[lab-measured] TlSnPS4 (orthorhombic): unit cell = a = 11.758 Å, b = 8.901 Å, c = 6.633 Å
[lab-measured] RbF (Fm-3m, NaCl structure): unit cell = a = 5.63 Å
[lab-measured] Cu2ZnGeS4 (orthorhombic): unit cell = b = 6.474 Å
[lab-measured] AmOCl (tetragonal): unit cell = a = 4 Å, c = 6.78 Å
[lab-measured] CsSnBr3 (perovskite, doubled cell, twice the simple cubic perovskite cell edge): unit cell = a = 11.6 Å
[lab-measured] AuAl2: unit cell = a = 6 Å
[lab-measured] YBa2Cu3O7 (orthorhombic): unit cell = c = 11.7 Å
[lab-measured] Co (β, cF4, phase stable above 388 C): unit cell = a = 3.545 Å
[lab-measured] Hg3Pb16Sb18S46 (marrucciite, monoclinic): unit cell = a = 48.124 Å
[lab-measured] BiTeI (P3): unit cell = a = 4.346 Å, c = 6.835 Å
[lab-measured] MoC (Fm-3m, B1): unit cell = a = 4.26 Å
[lab-measured] Ge6Pt4Y3: unit cell = a = 8.692 Å, b = 4.306 Å, c = 13.162 Å
[lab-measured] MgB2 (hexagonal): unit cell = a = 3.086 Å, c = 3.522 Å
[lab-measured] GaSe (ε): unit cell = a = 3.755 Å
[lab-measured] K2TcH9 (hexagonal, K2ReH9 type): unit cell = a = 9.64 Å, c = 5.56 Å
[lab-measured] LaH2 (Fm-3m, fluorite): unit cell = a = 5.667 Å
[lab-measured] Na4SrCeTi(Si8O22)F(H2O)5 (seidite-(Ce)): unit cell = a = 24.74 Å, b = 7.19 Å, c = 14.47 Å
[lab-measured] Ni3Se4: unit cell = a = 12.15 Å, b = 3.633 Å, c = 10.45 Å
[lab-measured] Cs2In6Ge3Te14 (trigonal): unit cell = a = 8.54 Å, c = 14.677 Å
[lab-measured] TmPO4 (I41/amd, xenotime): unit cell = a = 6.829 Å, c = 5.98 Å
[lab-measured] TiN (cubic, 298 K): unit cell = a = 4.24 Å
[lab-measured] Fe3O4 (Fd-3m, magnetite (inverse spinel)): unit cell = a = 8.396 Å
[lab-measured] SrAl3(PO4)(SO4)(OH)6 (R-3m, svanbergite): unit cell = a = 6.975 Å, c = 16.597 Å
[lab-measured] As2O3 (cubic): unit cell = a = 11.07 Å
[lab-measured] MnVO3 (MnVO3 II, orthorhombic distorted perovskite): unit cell = a = 5.106 Å, b = 5.265 Å, c = 7.387 Å
[lab-measured] Ba(IO3)2(H2O): unit cell = a = 9.061 Å, b = 7.988 Å, c = 9.918 Å
[lab-measured] VFe2Se4 (350 K): unit cell = a = 6.18 Å, b = 3.49 Å, c = 11.56 Å
[lab-measured] U (A20): unit cell = a = 2.852 Å, b = 5.865 Å, c = 4.945 Å
[lab-measured] Fe2SiO4 (Fd-3m, spinel, 965 K): unit cell = a = 8.34 Å
[lab-measured] Tl2Ba2CaCu2O8 (Tl-2212, self-flux grown, nominal oxygen content): unit cell = c = 29.32 Å
[lab-measured] LaCdIn (P63/mmc, CaIn2 type): unit cell = a = 4.936 Å, c = 7.652 Å
[lab-measured] CoCl2 (hexagonal cell, 298 K): unit cell = a = 3.544 Å